Measured properties

When Tl2Ba2CaCu2O8 (I4/mmm, nominal oxygen content) is measured, the superconducting temperature is 119 K.
When LaO0.92F0.08FeAs is measured, the superconducting temperature is 23 K.
Researchers measured Hg0.7Cr0.3Sr2CuO4.15 (1201, onset, as synthesised) and found that its superconducting temperature is 60 K.
Researchers measured LaBrC (Gd2C2I2 type) and found that its superconducting temperature is 7.1 K.
When NbReSi (FeTiSi type (oI36)) is measured, the superconducting temperature is 5.1 K.
Researchers measured Zr0.925Rh0.075 (β-Zr) and found that its superconducting temperature is 6.4 K.
Researchers measured Re0.6W0.4 (P42/mnm, sigma) and found that its superconducting temperature is 4.9 K.
Researchers measured AsNi0.25Pd0.75 (P63/mmc, B8_1 (NiAs type)) and found that its superconducting temperature is 1.6 K.
Researchers measured ErBa2Cu3O7 (Er-123, highest reported, oxygen content 7-δ) and found that its superconducting temperature is 92 K.
Researchers measured TaC (approximate) and found that its superconducting temperature is 11 K.
When RuSr2GdCu2O8 (Ru-1212) is measured, the superconducting temperature is 50 K.
When Al (fcc) is measured, the superconducting temperature is 1.1 K.
Researchers measured Ti (film, thin film, maximum of a series) and found that its superconducting temperature is 1.3 K.
When Ti0.25Zr0.53Nb0.22 (cast and deformed) is measured, the superconducting temperature is 7.5 K.
When Mo0.25Re0.25Ru0.25Rh0.25 (hcp) is measured, the superconducting temperature is 2.5 K.
When Al (Fm-3m, fcc) is measured, the superconducting temperature is 1.2 K.
Researchers measured Nb0.2Ta0.2Ti0.2Zr0.2Si0.2Ge0.2 (bcc) and found that its superconducting temperature is 7.4 K.
When Ti0.95Mo0.05 (α'' martensite, quenched and deformed, modal value of broadened transition) is measured, the superconducting temperature is 3.2 K.
Researchers measured LuMo6Se8 (R-3, Chevrel phase, rhombohedral) and found that its superconducting temperature is 6.2 K.
Researchers measured YBa2Cu3O7 (film, zero resistance, CVD film on SrTiO3 or YSZ) and found that its superconducting temperature is 95 K.
When Ca(Fe0.937Co0.063)2As2 (zero field, from difference to 9 T data) is measured, the superconducting temperature is 14 K.
Researchers measured Cr3Ir (ideal stoichiometry) and found that its superconducting temperature is 0.16 K.
When HgBa2Ca2Cu3O8 is measured, the superconducting temperature is 134 K.
Researchers measured COs2W3 (cubic) and found that its superconducting temperature is 2.9 K.